Reported measurements

## InP (at 317.9 nm, 524 K)
Measured results
extinction coefficient: 1.7686

## Cu (at 600 nm)
Measured results
extinction coefficient: 3.07

## Fe (at 633 nm)
Measured results
extinction coefficient: 3.2

## Cu (film, at 1690 nm, evaporated copper)
Measured results
extinction coefficient: 9.96

## W (at 10000 nm, 293 K)
Measured results
extinction coefficient: 41.5

## Al2O3 (amorphous, at 12.4 nm)
Measured results
extinction coefficient: 0.0332

## InAs (at 227.9 nm)
Measured results
extinction coefficient: 2.407

## Re (at 2000 nm, bulk)
Measured results
extinction coefficient: 10.02

## Zn (at 578 nm)
Measured results
extinction coefficient: 4.68

## Au (at 632.8 nm)
Measured results
extinction coefficient: 3.1

## Pt (film, at 668 nm)
Measured results
extinction coefficient: 3.66

## NaCl (at 124 nm)
Measured results
extinction coefficient: 0.71

## Cu (at 578 nm, bulk copper)
Measured results
extinction coefficient: 2.8923

## Ge2Sb2Te5 (film, at 405 nm, crystalline, 298 K)
Measured results
extinction coefficient: 4.1

## Pt (film, at 650 nm)
Measured results
extinction coefficient: 4.2

## Co (at 12398 nm, along c)
Measured results
extinction coefficient: 37.87